The band gap of RhP is 0 eV, as it is metallic. CdP4 is characterized by a band gap of 1.0 eV.